Laboratory data

ZrO2 (cubic, CaO-stabilized, rounded value) by measurement -> unit cell a = 5.1 Å
LiBaTiF6 (LiBaCrF6 type) by measurement -> unit cell a = 5.533 Å, b = 10.51 Å, c = 8.52 Å
Y5Os4Ge10 (P4/mbm, Sc5Co4Si10 type) by measurement -> unit cell a = 13.012 Å, c = 4.293 Å
CaFeF5 (CaFeF5 type) by measurement -> unit cell a = 5.5 Å, b = 10.05 Å, c = 7.58 Å
Ho (α, hP2, 298 K) by measurement -> unit cell a = 3.578 Å, c = 5.618 Å
Y3Ga3.4In0.6CrO12 (Ia-3d, garnet) by measurement -> unit cell a = 12.365 Å
CaCl2 (orthorhombic) by measurement -> unit cell a = 6.24 Å, b = 6.43 Å, c = 4.2 Å
LaPtSi (I41md, LaPtSi type) by measurement -> unit cell a = 4.249 Å